Cs2HgSn3S8 is a semiconductor with a band gap of around 2.72 eV.

Co9S8 has no band gap: it is a metal.

Sr2CdGe2OS6 has a band gap of 3.13 eV.

The conduction band of NiS2 lies around 0.27 eV above its valence band.